Experimental results

Experiments find that CaFe2As2 (ThCr2Si2 type, first-order spin-density-wave transition combined with structural transition) has a Néel temperature of 168 K.

Experiment gives Nd (ordering on cubic sites) a Néel temperature of 7.8 K.